Experimental results

- Na2SO3(H2O)7: monoclinic angle β (lab-measured) 93.6 °
- ZrS3: monoclinic angle β (lab-measured) 97.28 °
- Na6.91Ag1.09Ge4Se10 (monoclinic): monoclinic angle β (lab-measured) 105.54 °
- BiBa2V2PO11: monoclinic angle β (lab-measured) 103.32 °
- CaFe(SiO3)2 (hedenbergite): monoclinic angle β (lab-measured) 104 °